Measured properties

- Ge (for Ge-Ge): bond length (experimental) 2.45 Å
- DyPt2Si2 (I4/mmm, ThCr2Si2 type, for Pt-Si): bond length (experimental) 2.38 Å
- OsO2 (rutile type, other two of the six M-X bonds, for Os-O): bond length (experimental) 1.962 Å
- AgAs4S6 (amorphous, annealed glass, for Ag-S): bond length (experimental) 2.5 Å
- MnF2 (P42/mnm, rutile, four equal bonds of MX6 octahedron, for Mn-F): bond length (experimental) 2.131 Å
- Na6B18Se17 (C2/c, average, for Na-Se, 293 K): bond length (experimental) 3.2 Å
- Y0.8Pr0.2Ba2Cu3O7 (orthorhombic, Cu(2)-O(2) bond, for Cu-O): bond length (experimental) 1.9354 Å
- Sb2O3 (Fd-3m, senarmontite, for Sb-O): bond length (experimental) 1.977 Å